According to lab measurements, PbTiO3 (perovskite) has a spontaneous polarisation of 80 μC/cm².
According to lab measurements, KNbO3 (tetragonal perovskite, just below cubic-tetragonal transition) has a spontaneous polarisation of 26 μC/cm².
In the laboratory, PbZr0.5Ti0.5O3 (film, MOD film on platinum, annealed at 700 C) shows a spontaneous polarisation of 35.7 μC/cm².
In the laboratory, Ba0.5Sr0.5Nb2O6 (along c, 298 K) shows a spontaneous polarisation of 25 μC/cm².
According to lab measurements, Bi0.465Na0.465Ba0.07TiO3 (film, remanent polarisation) has a spontaneous polarisation of 15 μC/cm².
According to lab measurements, LiNbO3 (trigonal (3m), along c, 298 K) has a spontaneous polarisation of 71 μC/cm².
According to lab measurements, (NH4)2SO4 (ferroelectric phase below -49.5 C, temperature independent, along c) has a spontaneous polarisation of 0.45 μC/cm².
According to lab measurements, YMnO3 (P63cm, hexagonal, along c) has a spontaneous polarisation of 5.5 μC/cm².